Table 1. Bandgap of some solids
Material	E_g (eV)
BaCuTeF	2.3
KCaF3	10.86